[measured] Cu0.899Zn0.101 (polycrystal, for Zn, 1022 to 1252 K): activation energy of diffusion = 45.6 kcal/mol
[measured] Na (polycrystal, for Sn, 316 to 363 K): activation energy of diffusion = 10.49 kcal/mol
[measured] Pr (P63/mmc, polycrystal, dhcp, for Cu, 926 to 1059 K): activation energy of diffusion = 18.1 kcal/mol
[measured] Fe (Im-3m, α, δ, paramagnetic state, for Fe, 1081 to 1765 K): activation energy of diffusion = 57.5 kcal/mol
[measured] W (for W, 2073 to 2673 K): activation energy of diffusion = 140.3 kcal/mol
[measured] Cu (for Au, 1023 to 1273 K): activation energy of diffusion = 44.9 kcal/mol
[measured] Zn (240 C to melting point, for Zn, along c): activation energy of diffusion = 21.8 kcal/mol
[measured] Li (polycrystal, for Cu, 324 to 393 K): activation energy of diffusion = 9.22 kcal/mol
[measured] C (graphite, natural crystals, diffusion perpendicular to basal plane assumed negligible, for C, in the basal plane, 2458 to 2620 K): activation energy of diffusion = 163 kcal/mol
[measured] Co (chemical diffusion, 0-17 at% V, for V, 1373 to 1573 K): activation energy of diffusion = 53 kcal/mol
[measured] Ni (polycrystal, paramagnetic region, for Ni, 973 to 1463 K): activation energy of diffusion = 68.1 kcal/mol
[measured] TlAl11O17 (P63/mmc, β-alumina, for Tl, in the basal plane, 473 to 673 K): activation energy of diffusion = 8.22 kcal/mol
[measured] SiO2 (amorphous, silica glass, network oxygen self-diffusion, for O, 1473 to 1673 K): activation energy of diffusion = 108 kcal/mol
[measured] Fe2SiO4 (Fe-Mg interdiffusion, oxygen fugacity 1e-12, for Mg, along c, 1398 to 1473 K): activation energy of diffusion = 58.8 kcal/mol
[measured] Fe (Im-3m, polycrystal, α, for W, 1028 to 1148 K): activation energy of diffusion = 55.1 kcal/mol
[measured] Co0.033Ti0.967 (polycrystal, for Ti, 1166 to 1617 K): activation energy of diffusion = 33.5 kcal/mol
[measured] Ag0.9929Pb0.0071 (polycrystal, for Ag, 973 to 1073 K): activation energy of diffusion = 44.7 kcal/mol
[measured] Fe0.9891V0.0109 (polycrystal, γ, for Fe, 1373 to 1573 K): activation energy of diffusion = 66.2 kcal/mol
[measured] Ca(PO3)2 (amorphous, self-diffusion in stoichiometric metaphosphate glass, for Ca, 623 to 773 K): activation energy of diffusion = 21 kcal/mol
[measured] Al (Fm-3m, fcc, for Cu): activation energy of diffusion = 32.6 kcal/mol
[measured] UN (Fm-3m, polycrystal, rock-salt, chemical diffusion, for N, 2073 to 2673 K): activation energy of diffusion = 120 kcal/mol
[measured] Ti (P63/mmc, α, 1 atm N2, measured above the α-β transformation point, for N, 1173 to 1873 K): activation energy of diffusion = 45.3 kcal/mol
[measured] Ge (for As): activation energy of diffusion = 55.3 kcal/mol
[measured] CaTiSiO5 (titanite, for Pb): activation energy of diffusion = 79 kcal/mol
[measured] Ge (for Li, 423 to 1173 K): activation energy of diffusion = 10.7 kcal/mol
[measured] Fe (Im-3m, polycrystal, α, for Cu): activation energy of diffusion = 57 kcal/mol
[measured] Fe0.907O (in H2/H2O, for Fe, 973 to 1273 K): activation energy of diffusion = 29.7 kcal/mol
[measured] Ag0.564Mg0.436 (Pm-3m, B2, for Ag, 823 to 973 K): activation energy of diffusion = 38.3 kcal/mol
[measured] Ti (β, for Ni): activation energy of diffusion = 29.6 kcal/mol
[measured] Co0.8Ni0.2 (polycrystal, ferromagnetic region, for Ni, 1118 to 1321 K): activation energy of diffusion = 69.7 kcal/mol
[measured] Ag (infinite dilution, for Pb): activation energy of diffusion = 38.1 kcal/mol
[measured] Ti (polycrystal, β, low-activation-energy term of two-exponential fit, for V, 1173 to 1813 K): activation energy of diffusion = 34.7 kcal/mol